Reported measurements

According to lab measurements, InP ((100) face, n-type, chemically etched surface, with Au, 300 K) has a Schottky barrier for electrons of 0.43 eV. In the laboratory, ZnO ((000-1) face, remote oxygen plasma, vacuum unbroken, with Pd) shows a Schottky barrier for electrons of 0.68 eV. According to lab measurements, GaAs (film, 1e+16 carriers per cm³, effective barrier height, Si-doped n-type epilayer, unbombarded control diodes, ideality factor 1.01-1.02, with Pd) has a Schottky barrier for electrons of 0.92 eV. In the laboratory, GaAs (n-type, with Ga) shows a Schottky barrier for electrons of 1.06 eV. In the laboratory, SiO2 (metal Fermi level to SiO2 conduction band edge, MOS structure, with Mg) shows a Schottky barrier for electrons of 2.45 eV. According to lab measurements, Si (n-type, doping below 1e17 cm-3, with MoSi2) has a Schottky barrier for electrons of 0.55 eV. In the laboratory, Si (n-type; contact is a silicide of the listed metal, with Ho) shows a Schottky barrier for electrons of 0.37 eV. According to lab measurements, Si (reacted at 600 C, with RhSi) has a Schottky barrier for electrons of 0.7 eV.